In the laboratory, ErBa2Cu3O7 (oxygen content 7-δ) shows a superconducting temperature of 94.8 K.

According to lab measurements, RuSr2GdCu2O8 (ceramic, Ru-1212, tetragonal, zero resistance, oxygen-deficient (8-delta), sol-gel, ~92% phase purity) has a superconducting temperature of 45 K.

In the laboratory, GdFeAsO0.75F0.25 (P4/nmm, ZrCuSiAs type) shows a superconducting temperature of 40 K.

In the laboratory, Bi2Sr2CaCu2O8 (Fmmm, polycrystal, 2212, onset) shows a superconducting temperature of 75 K.